Experimental results

- Na0.43K0.65Mg2.23Ca0.65Sr0.09Ba0.07Fe0.09Al6.80Si29.05O72(H2O)18.99 (ferrierite, natural sample, analysed composition): unit cell (measured) a = 19.222 Å, b = 14.147 Å, c = 7.54 Å
- SrTe (cF8): unit cell (measured) a = 6.66 Å
- Co (Fm-3m, fcc, 298 K): unit cell (measured) a = 3.54 Å
- Ba(VO)(PO4)(H2PO4)(H2O): unit cell (measured) a = 10.848 Å, b = 6.408 Å, c = 11.376 Å